The bandgap is 1.65 eV for TiOBr and 1.4 eV for CsSnI2Br.